composition, source, standard entropy [J/(mol K)]
"NiTiO3 (R-3, 298 K)", measured, 85.8
"CsBr (cubic, 298 K)", measured, 113
Na2SO4(H2O)7 (298 K), measured, 411.7
"NbC (Fm-3m, rock-salt, 298 K)", measured, 37.2
"Ag2S (monoclinic, 298 K)", measured, 144
"CaMg(CO3)2 (dolomite, 298 K)", measured, 155.18
ReO3 (298 K), measured, 69.3
"HgO (Pnma, montroydite, 298.15 K)", measured, 70.2
CdO (298 K), measured, 54.8
"HgS (β, cubic)", measured, 88
TlBr, measured, 123
"Fe3O4 (Fd-3m, magnetite, 298 K)", measured, 150.64
"BeCl2 (alpha, 298 K)", measured, 82.68
Al2O3 (298 K), measured, 50.94
B(OH)3 (298.15 K), measured, 89.01
ZrN (298 K), measured, 38.86